Reported measurements

Q: What Vickers hardness has been measured for Zr2SC (polycrystal, 211 MAX phase, load 200 N, grain size 10 um)?
A: 6.5 GPa.

Task: give the experimental result for C (diamond).
Answer: Vickers hardness 70 GPa

Q: What Vickers hardness has been measured for CaF2 (ceramic)?
A: 1.58 GPa.

Task: give the experimental result for BN (F-43m, (111) face, cubic, indent orientation A, 1.96 N load, corrected for indenter elastic deformation).
Answer: Vickers hardness 48.9 GPa

Task: give the experimental result for Al2O3 (ceramic, 1000 g load, 99.5% alumina, >99% dense, untreated).
Answer: Vickers hardness 11.25 GPa

Q: What Vickers hardness has been measured for As2Se3 (amorphous)?
A: 1.3 GPa.

Task: give the experimental result for Al2O3 (ceramic, 100 N load, approximate).
Answer: Vickers hardness 18.1 GPa

Q: What Vickers hardness has been measured for V0.9894Ti0.0106 (1 wt.% Ti, brittle, contains interstitial impurities, 298 K)?
A: 2.863 GPa.

Q: What Vickers hardness has been measured for Nb4AlC3 (polycrystal, dense bulk)?
A: 3.7 GPa.

Q: What Vickers hardness has been measured for Al6Si2O13 (Pbam, ceramic, mullite)?
A: 14 GPa.

Q: What Vickers hardness has been measured for (ZrO2)0.97(Y2O3)0.03 (P42/nmc, ceramic, tetragonal, microwave sintered, 3-4% porosity, 200 g load)?
A: 12.6 GPa.

Task: give the experimental result for Si3N4.
Answer: Vickers hardness 32 GPa

Q: What Vickers hardness has been measured for Ag0.96Pd0.04 (annealed)?
A: 0.38 GPa.

Q: What Vickers hardness has been measured for (ZrO2)0.97(Y2O3)0.03 (P42/nmc, ceramic, tetragonal, 1 kg load, spark plasma sintered at 1200 C)?
A: 14.1 GPa.

Task: give the experimental result for NbC (Fm-3m, NaCl type).
Answer: Vickers hardness 20 GPa

Task: give the experimental result for Si3N4 (ceramic, commercial roll ceramic, FCT FSN 10, 298 K).
Answer: Vickers hardness 15.1 GPa